Reported measurements

W0.97Re0.03 (polycrystal, 0.5 mm wire, 2273 K) by measurement -> resistivity 69 μΩ cm
Pb (fcc, 573 K) by measurement -> resistivity 47.94 μΩ cm
Pt0.649Cu0.351 (disordered solid solution) by measurement -> resistivity 71.7 μΩ cm
Rh (ideal part, residual resistivity 0.0084 uohm cm separated, 273 K) by measurement -> resistivity 4.3 μΩ cm
Sc (average, 295 K) by measurement -> resistivity 61 μΩ cm
NiSi (film, 298 K) by measurement -> resistivity 11 μΩ cm
Mg0.955Al0.045 (alloy, composition converted from wt%, 100 K) by measurement -> resistivity 9.93 μΩ cm
Na (273 K) by measurement -> resistivity 4.3 μΩ cm
Mo (1200 K) by measurement -> resistivity 29.6 μΩ cm
Mo (film, lowest reported thin-film value, 295 K) by measurement -> resistivity 5.2 μΩ cm
Ta0.800W0.200 (300 K) by measurement -> resistivity 20.3 μΩ cm
Fe0.311Ni0.689 (300 K) by measurement -> resistivity 17.7 μΩ cm
Ti2AlC (300 K) by measurement -> resistivity 23 μΩ cm
Fe (293 K) by measurement -> resistivity 9.8 μΩ cm
Ag (ideal, residual resistivity subtracted, 250 K) by measurement -> resistivity 1.34 μΩ cm
Al (soft (annealed), 195 K) by measurement -> resistivity 1.64 μΩ cm
W0.951Re0.049 (powder-metallurgy alloy, composition converted from 5 wt% Re, 2000 K) by measurement -> resistivity 61.8 μΩ cm
Ag0.861Al0.139 (3.89 wt% Al, homogeneous solid solution, 273 K) by measurement -> resistivity 18.75 μΩ cm
Bi (300 K) by measurement -> resistivity 110 μΩ cm
Sc by measurement -> resistivity 56.5 μΩ cm
Fe (printed as electrical conductivity, 293 K) by measurement -> resistivity 10 μΩ cm
U (298 K) by measurement -> resistivity 30 μΩ cm
NiSi2 by measurement -> resistivity 30 μΩ cm
C16Br2 (conductivity, stage 2, in the basal plane, 300 K) by measurement -> resistivity 4.55 μΩ cm